Measured properties

According to lab measurements, Mn4N has a saturation moment per atom of 0.2 μB. According to lab measurements, Fe3P (saturation, extrapolated) has a saturation moment per atom of 1.44 μB. According to lab measurements, CoFe2O4 (Fd-3m, spinel) has a saturation moment per atom of 0.524 μB. According to lab measurements, Zn0.9Mn0.1O (film, approximate, printed per Mn, 5 K) has a saturation moment per atom of 0.0075 μB. According to lab measurements, Fe (Im-3m, bcc, ground state, T = 0) has a saturation moment per atom of 2.216 μB. According to lab measurements, Na2CoCrF7 (spontaneous moment, extrapolated to 0 K) has a saturation moment per atom of 0.00491 μB. According to lab measurements, Fe2CrGa (Fm-3m, L2_1) has a saturation moment per atom of 0.65 μB. According to lab measurements, NdFe10V2 has a saturation moment per atom of 1.42 μB. According to lab measurements, Co (crystalline, approximate value) has a saturation moment per atom of 1.7 μB. In the laboratory, Dy2Fe23B3 (at 5 T, 1.5 K) shows a saturation moment per atom of 1.05 μB. In the laboratory, Co (given as unpaired electrons per atom) shows a saturation moment per atom of 1.7 μB. In the laboratory, HoMn2Si2 (I4/mmm, powder, ThCr2Si2 type, at 20 kOe, 4.2 K) shows a saturation moment per atom of 1.33 μB.